Laboratory data

## Li0.115Fe2.902O4 (K1, 290 K)
Measured results
magnetic anisotropy constant: -0.0083 MJ/m³

## Zn0.61Fe2.39O4 (K1, 290 K)
Measured results
magnetic anisotropy constant: -0.0007 MJ/m³

## Gd2Fe14B
Measured results
magnetic anisotropy constant: 0.58 MJ/m³

## Gd0.28Co0.72 (amorphous, film, uniaxial perpendicular Ku, rf bias sputtered on glass, maximum versus composition, 298 K)
Measured results
magnetic anisotropy constant: 0.04 MJ/m³

## BaCoFe17O27 (W-type hexaferrite, 300 K)
Measured results
magnetic anisotropy constant: -0.12 MJ/m³

## NiFe2O4
Measured results
magnetic anisotropy constant: -0.0063 MJ/m³

## Mn0.99Co0.01Fe2O4 (Fd-3m, spinel, K1, 290 K)
Measured results
magnetic anisotropy constant: -0.00312 MJ/m³

## GdCo3FeB (K1, 4.2 K)
Measured results
magnetic anisotropy constant: -0.47 MJ/m³